By experiment, one obtains for Ca2Al2SiO7 (gehlenite, printed as relative density) a density of 3.04 g/cm³. By experiment, one obtains for H2O (ice, 73 K) a density of 0.9328 g/cm³. By experiment, one obtains for Be3Al2Si6O18 (beryl, natural emerald, Borur, Colombia) a density of 2.7 g/cm³. Measurements on Sb (trigonal, 293 K) yield a density of 6.62 g/cm³. By experiment, one obtains for C (film, sputtered at 30 mtorr Ar, 0.11 um thick) a density of 1.5 g/cm³. By experiment, one obtains for Hg3CrO4S2 (edoylerite, monoclinic, calculated from X-ray cell) a density of 7.14 g/cm³. Measurements on Na2ZrSi2O7 (parakeldyshite) yield a density of 3.39 g/cm³. By experiment, one obtains for Gd3Fe5O12 (Ia-3d, powder, garnet, X-ray density, glycine/nitrate ratio 0.5) a density of 6.46 g/cm³. By experiment, one obtains for Co (α, hcp, 293 K) a density of 8.89 g/cm³. Measurements on La2(SO4)3(H2O)9 (P63/m, hexagonal) yield a density of 2.82 g/cm³. Measurements on Ti (initial density of shock-test sample) yield a density of 4.528 g/cm³. By experiment, one obtains for Al2SiO5 (Pnma, sillimanite) a density of 3.23 g/cm³. By experiment, one obtains for Na8KSi9O18(OH)9(H2O)19 (P21/c, megacyclite, calculated from unit cell) a density of 1.87 g/cm³. Measurements on Tb2O3 (theoretical density) yield a density of 7.866 g/cm³. By experiment, one obtains for Al2O3 (ceramic, α, transparent, 99.9% pure) a density of 3.98 g/cm³. Measurements on Mg2SiO4 (forsterite, theoretical density) yield a density of 3.2 g/cm³. By experiment, one obtains for MoO3(H2O)2 (P21/c, sidwillite) a density of 3.124 g/cm³. Measurements on CO2 (solid, 173 K) yield a density of 1.594 g/cm³. By experiment, one obtains for CaB2Si2O8 (Pnma, danburite, usual value for natural mineral) a density of 3 g/cm³. Measurements on IrAsSe (pyrite type, 298 K) yield a density of 10.97 g/cm³. By experiment, one obtains for ThOS (tetragonal) a density of 8.78 g/cm³. By experiment, one obtains for Cu3(CO3)2(OH)2 (azurite, specific gravity of mineral) a density of 3.8 g/cm³. Measurements on Ba2MgSi2O7 (Eu-doped) yield a density of 4.26 g/cm³. Measurements on CaMg(CO3)2 (R-3, dolomite) yield a density of 2.9 g/cm³. Measurements on Cu2GeSe3 (tetragonal ZnS-type) yield a density of 5.626 g/cm³. By experiment, one obtains for KBeBP2O8(H2O)0.33 (cubic, calculated from X-ray cell) a density of 2.64 g/cm³. Measurements on Tl2Sn2S5 (monoclinic, calculated from lattice parameters) yield a density of 5.73 g/cm³. Measurements on Bi (metallic) yield a density of 9.8 g/cm³. Measurements on Mn3Ga4(H2O)6(PO4)6 (monoclinic, X-ray density) yield a density of 3.187 g/cm³. By experiment, one obtains for U (α, orthorhombic) a density of 19.16 g/cm³. Measurements on AlB10 yield a density of 2.54 g/cm³. Measurements on CuCl2(H2O)2 (eriochalcite) yield a density of 2.51 g/cm³.